Experimental results

compound & method & superconducting temperature [K] \\
\hline
La1.81Sr0.19CuO4 (approximate, weak-field limit (0.4 mT)) & experiment & 34 \\